{"formula": "In2Te3 (F-43m, α, cubic)", "source": "experimental", "hole mass [m_e]": 1.1}
{"formula": "Bi2Te3 (six valleys, longitudinal, 298 K)", "source": "experimental", "hole mass [m_e]": 0.207}
{"formula": "AgBr (polaron mass; one of two values from band anisotropy)", "source": "experimental", "hole mass [m_e]": 1.71}
{"formula": "InP (averaged value)", "source": "experimental", "hole mass [m_e]": 0.4}
{"formula": "InAs (average weighted mass)", "source": "experimental", "hole mass [m_e]": 0.4}
{"formula": "Ge (split-off)", "source": "experimental", "hole mass [m_e]": 0.09}
{"formula": "Cu3SbSe4 (1e+19 carriers per cm³, p-type, 298 K)", "source": "experimental", "hole mass [m_e]": 0.73}
{"formula": "ZnTe (zincblende and wurtzite not distinguished, 300 K)", "source": "experimental", "hole mass [m_e]": 0.6}
{"formula": "GaP (F-43m, zincblende, averaged, light holes)", "source": "experimental", "hole mass [m_e]": 0.18}
{"formula": "Si (diamond, light holes)", "source": "experimental", "hole mass [m_e]": 0.16}
{"formula": "Si (averaged effective mass)", "source": "experimental", "hole mass [m_e]": 0.39}
{"formula": "InAs0.315Sb0.685 (polycrystal, 4.2e+16 carriers per cm³, n-type sample, heavy holes, 300 K)", "source": "experimental", "hole mass [m_e]": 0.5}
{"formula": "SiC (6H, single overall value)", "source": "experimental", "hole mass [m_e]": 1}
{"formula": "GaAs (p-type, 1e15 to 1e17 holes per cm3)", "source": "experimental", "hole mass [m_e]": 0.38}
{"formula": "InSb (F-43m, zincblende, heavy holes)", "source": "experimental", "hole mass [m_e]": 0.45}
{"formula": "GaAs (heavy holes, 4 K)", "source": "experimental", "hole mass [m_e]": 0.51}
{"formula": "PbS (Fm-3m, NaCl type, longitudinal, 4.2 K)", "source": "experimental", "hole mass [m_e]": 0.105}
{"formula": "PbS (Fm-3m, rock-salt, band edge, L point, transverse)", "source": "experimental", "hole mass [m_e]": 0.08}
{"formula": "Cu3SbSe4 (320 K)", "source": "experimental", "hole mass [m_e]": 0.73}
{"formula": "GaP (F-43m, zincblende, light holes, 300 K)", "source": "experimental", "hole mass [m_e]": 0.16}
{"formula": "GaSb (average, from transport data, light holes)", "source": "experimental", "hole mass [m_e]": 0.05}
{"formula": "Ge (heavy holes, 300 K)", "source": "experimental", "hole mass [m_e]": 0.352}
{"formula": "TlBr (polaron mass, X point, perpendicular to 100, along perpendicular to [100])", "source": "experimental", "hole mass [m_e]": 0.74}
{"formula": "ZnO (along c, 1.6 K)", "source": "experimental", "hole mass [m_e]": 0.59}